Reported measurements

According to lab measurements, (NH4)2SO4 (neither constant stress nor constant strain, along c, 213 K) has a static permittivity of 8. In the laboratory, Ba(La0.5Ta0.5)O3 (ceramic, microwave) shows a static permittivity of 37. According to lab measurements, CuSO4 (298 K) has a static permittivity of 10. According to lab measurements, LiNbO3 (microwave, from squared microwave index, along c) has a static permittivity of 28. In the laboratory, BaPr2Ti5O14 (ceramic, microwave frequency) shows a static permittivity of 81. In the laboratory, BaTiO3 (ceramic, at 10 MHz, 298 K) shows a static permittivity of 1140. According to lab measurements, MgO (298 K) has a static permittivity of 10. According to lab measurements, CaSO4 (anhydrite, at about 100 MHz, along b) has a static permittivity of 5.6. According to lab measurements, BaTiO3 (constant stress, [111]-poled, engineered domains, domain size 22 um, along [111]) has a static permittivity of 2010. According to lab measurements, Pb0.5Ca0.5Fe0.475Nb0.475Sn0.05O3 (ceramic, microwave) has a static permittivity of 102. In the laboratory, TiO2 (P42/mnm, rutile, along c) shows a static permittivity of 157. According to lab measurements, CdS (hexagonal, free (constant stress), along c) has a static permittivity of 10.